{"formula": "LiSrAlF6 (Cr3+ doped, in 720-1070 nm laser band)", "source": "experimental", "refractive index": 1.4}
{"formula": "Ag2(CO3)(NH3)4(H2O) (at 589 nm, orthorhombic, least principal value)", "source": "experimental", "refractive index": 1.7}
{"formula": "SiO2 (at 7000 nm, quartz)", "source": "experimental", "refractive index": 1.2}
{"formula": "Ca5(AsO4)3F (P63/m, at 589 nm, svabite, natural mineral, along c)", "source": "experimental", "refractive index": 1.7}
{"formula": "NaBePO4 (P21/c, at 589 nm, beryllonite, middle principal value)", "source": "experimental", "refractive index": 1.6}
{"formula": "CuGaSe2 (I-42d, at 780 nm, chalcopyrite, in the basal plane)", "source": "experimental", "refractive index": 3}
{"formula": "MgF2 (middle of the visible)", "source": "experimental", "refractive index": 1.4}
{"formula": "CaZn2Si2O7(H2O) (at 589 nm, junitoite, middle principal value)", "source": "experimental", "refractive index": 1.7}
{"formula": "Ag2HPO4 (at 589 nm, greatest principal value)", "source": "experimental", "refractive index": 1.8}
{"formula": "Na2Ti2Si2O9 (at 589 nm, ramsayite, anisotropic crystal)", "source": "experimental", "refractive index": 2}
{"formula": "CaB2Si2O8 (at 589 nm, danburite, mean of highest and lowest indices)", "source": "experimental", "refractive index": 1.6}
{"formula": "CaF2 (at 2000 nm, Irtran-3)", "source": "experimental", "refractive index": 1.4}
{"formula": "Cu2Cl(OH)3 (at 589 nm, atacamite, single listed value)", "source": "experimental", "refractive index": 1.9}
{"formula": "Si (at 632.8 nm)", "source": "experimental", "refractive index": 3.9}
{"formula": "SrSiO3 (at 589 nm, in the basal plane)", "source": "experimental", "refractive index": 1.6}
{"formula": "K3Li2Nb5O15 (at 600 nm, along c, 303 K)", "source": "experimental", "refractive index": 2.2}